Ni3Mn is a metal (Eg = 0 eV).

Take the band gap of Mn4Si7 to be around 0.6 eV.